Laboratory data

Ni3W3C (Fd-3m, θ (E9_3)) by measurement -> unit cell a = 11.217 Å
Bi2Te3 (tellurobismuthite, rhombohedral) by measurement -> unit cell a = 4.383 Å, c = 30.487 Å
FeSn (P6/mmm, B35) by measurement -> unit cell a = 5.29 Å, c = 4.44 Å
Ca(OH)2 (portlandite) by measurement -> unit cell a = 3.585 Å, c = 4.895 Å